compound & method & refractive index \\
\hline
CdS (at 3390 nm, in the basal plane) & experiment & 2.276 \\
LiNbO3 (approximate, visible range, in the basal plane) & experiment & 2.28 \\